Laboratory data

Measurements on Ti (polycrystal, hcp, Hill average of single-crystal constants) yield a bulk modulus of 107 GPa.